Measurements on Li (Im-3m, polycrystal, bcc, for Li, 308 to 451 K) yield a diffusion prefactor D0 of 0.14 cm²/s. By experiment, one obtains for U0.9Zr0.1 (for U, 1073 to 1313 K) a diffusion prefactor D0 of 0.000125 cm²/s. By experiment, one obtains for Ag (Fm-3m, fcc, for Ag) a diffusion prefactor D0 of 1.06 cm²/s. Measurements on CoO (Fm-3m, NaCl structure, in air, extrinsic cation vacancies from nonstoichiometry, for Co, 1223 to 1873 K) yield a diffusion prefactor D0 of 0.005 cm²/s.